Reported measurements

NaIO3 by measurement -> density 4.4 g/cm³
S (α, 369.15 K) by measurement -> density 2 g/cm³
Be (wire, 298 K) by measurement -> density 1.9 g/cm³
Mg2MnO2(BO3) (Pbam, fredrikssonite) by measurement -> density 3.8 g/cm³
CaF2 (Eu-doped scintillator) by measurement -> density 3.2 g/cm³
PdO by measurement -> density 8.3 g/cm³
(ZrO2)0.835(Y2O3)0.165 (Fm-3m, fluorite, X-ray density, 298 K) by measurement -> density 5.8 g/cm³
AcH2 (Fm-3m, CaF2 type, composition AcH2+x, x not established) by measurement -> density 8.3 g/cm³